Measured properties

By experiment, one obtains for Au (residual resistivity subtracted, 100 K) a resistivity of 0.63 μΩ cm.

By experiment, one obtains for Cu0.4801Ni0.5199 (293 K) a resistivity of 50 μΩ cm.